## GdB6 (Pm-3m, CaB6 type)
Experimental results
unit cell: a = 4.111 Å

## CrO(OH) (R3m, powder, α, rhombohedral, deuterated sample (CrOOD))
Experimental results
unit cell: a = 2.985 Å, c = 13.48 Å